Experimental results

| formula | unit cell, measured |
|---|---|
| PbBi5Te2S3 (plumbian baksanite, trigonal) | a = 4.251 Å, c = 64.19 Å |
| NiCr2O4 (tetragonally distorted spinel) | c = 8.454 Å |
| UO2.82 (Pm-3m, ReO3 type, cation vacancies) | a = 4.146 Å |
| Fe83Ga17 (Im-3m, polycrystal, A2 (bcc), as-cast, 298 K) | a = 2.911 Å |
| Y3Fe62B14 (Im-3m, 298 K) | a = 12.31 Å |
| VC0.923 (cF8) | a = 4.17 Å |
| N2 (β) | a = 4.05 Å |
| WO2Cl2 | a = 3.887 Å, b = 13.902 Å, c = 3.842 Å |
| SrGa2S4 (powder, orthorhombic) | a = 20.856 Å, b = 20.512 Å, c = 12.214 Å |
| LiGe (I41/amd, powder, high-pressure phase) | a = 4.053 Å, c = 23.282 Å |
| InSb (F-43m, zincblende) | a = 6.476 Å |
| AgMo6Cl13 | a = 8.83 Å, b = 9.08 Å, c = 13.9 Å |
| NiPd(CN)6(H2O)2.5 (cubic Prussian Blue type) | a = 10.43 Å |
| MgSe (Fm-3m, rock-salt, 298 K) | a = 5.45 Å |
| LiH (Fm-3m, rock-salt, 6LiH isotopic composition, 83 K) | a = 4.067 Å |
| CdS (P63mc, wurtzite, 300 K) | a = 4.136 Å, c = 6.714 Å |
| TiO2 (I41/amd, powder, anatase, sol-gel, annealed at 773 K, 44 nm crystallites) | a = 3.78 Å, c = 9.511 Å |
| Sc (P63/mmc, hcp, 298 K) | a = 3.309 Å, c = 5.274 Å |
| K23Al33Si26P13O144(H2O)42 (zeolite P-L) | a = 18.75 Å, c = 15.03 Å |
| CaMg2 (hP12) | a = 6.23 Å |
| NaNi4(CO3)3(OH)3(H2O)3 (P63, kambaldaite) | a = 10.327 Å, c = 6.087 Å |
| DyH3 (hexagonal, metal-sublattice pseudo-cell, H/M 2.9-3.0) | a = 3.671 Å |
| Li4Zn1.5SbO6 (powder) | a = 5.281 Å, b = 9.022 Å, c = 5.25 Å |
| Fe3Al2Si3O12 (Ia-3d, almandine (garnet)) | a = 11.47 Å |